Experimental results

Q: What cohesive energy has been measured for BeBr2?
A: 220 kcal/mol.

Q: What cohesive energy has been measured for InSb?
A: 128 kcal/mol.

Task: give the experimental result for GaSb (F-43m, zincblende).
Answer: cohesive energy 139 kcal/mol

Task: give the experimental result for Mg (standard enthalpy of atomization at 298 K, 298 K).
Answer: cohesive energy 36 kcal/mol